composition & method & static permittivity \\
\hline
Ba3ZnTa2O9 (ceramic, microwave frequency) & experiment & 28 \\
La0.4Ba0.6Ti0.6Yb0.4O3 (ceramic, microwave frequency) & experiment & 65 \\
Ba(Y0.5Nb0.5)O3 (ceramic, cubic, microwave frequency) & experiment & 37 \\
ZnO (along c) & experiment & 13 \\
KCl (at 5 kHz, 298 K) & experiment & 4.9 \\
KI (Fm-3m, NaCl structure, 500 Hz to 20 MHz, 300 K) & experiment & 5.1 \\
LiTaO3 (along polar axis) & experiment & 43 \\
BaCO3 (witherite, at 75 cm wavelength, along c) & experiment & 6.3 \\
SiO2 (amorphous, at 145 GHz, 293 K) & experiment & 3.8 \\
Y3Fe5O12 (Ia-3d, ceramic, garnet, at X-band) & experiment & 16 \\
Li2SO4(H2O) (free (unclamped), along b) & experiment & 10 \\
Al2O3 (ceramic, 50 Hz to 1 MHz, 293 to 373 K) & experiment & 8.5 \\